Experiment gives Li0.38Zn0.24Fe2.38O4 a Curie temperature of 773 K.

Experiment gives Ni3.035Al0.965 (Pm-3m, Cu3Au type, approximate) a Curie temperature of 70 K.

Experiment gives Fe2F5(H2O)2 (ferrimagnetic ordering, printed as T_N) a Curie temperature of 49 K.

Experiment gives Au0.83Fe0.17 (inhomogeneous ferromagnet, random alloy) a Curie temperature of 132 K.

Experiment gives Li0.1Mn0.9Se (ferromagnetic only above 71 K transition) a Curie temperature of 110 K.

Experiment gives NiSc0.15Fe1.85O4 a Curie temperature of 830 K.

Experiments find that MnNiSi0.8Ge0.2 has a Curie temperature of 560 K.

Experiments find that Y2CoRuO6 has a Curie temperature of 82 K.

Experiment gives Fe2.01N (ζ-Fe2N, distorted hexagonal) a Curie temperature of 83 K.

Experiments find that DyFe0.8Ni0.2O2.8F0.2 has a Curie temperature of 630 K.

Experiment gives Sc0.759In0.241 (P63/mmc, DO19) a Curie temperature of 5.5 K.

Experiments find that La0.60Pb0.40MnO3 (polycrystal) has a Curie temperature of 340 K.